Experimental results

[experimental] (Ca2CoO3.34)0.614(CoO2) (polycrystal, misfit-layered Ca3Co4O9, 300 K): thermal conductivity = 0.98 W/(m K)
[experimental] Bi2Te3 (3e+17 carriers per cm³, n-type, 373 K): thermal conductivity = 4.9 W/(m K)
[experimental] BiCuSeO (P4/nmm, ZrCuSiAs type, undoped, approximate, 298 K): thermal conductivity = 0.55 W/(m K)
[experimental] Pb (Fm-3m, fcc, 99.94% Pb, copper-bearing, 373 K): thermal conductivity = 33.83 W/(m K)
[experimental] CeFe4As12 (filled skutterudite, 298 K): thermal conductivity = 5.3 W/(m K)
[experimental] SrZr0.8Gd0.2O2.9 (perovskite, 773 K): thermal conductivity = 1.8 W/(m K)
[experimental] Tl5Te3 (I4/mcm, tetragonal, 298 K): thermal conductivity = 3.5 W/(m K)
[experimental] Be3Al2Si6O18 (beryl, along c, 298 K): thermal conductivity = 9.4 W/(m K)
[experimental] TiSi (298 K): thermal conductivity = 17.2 W/(m K)
[experimental] TaC (fcc): thermal conductivity = 22.2 W/(m K)
[experimental] Dy (77 K): thermal conductivity = 12 W/(m K)
[experimental] Ta (273 K): thermal conductivity = 57.4 W/(m K)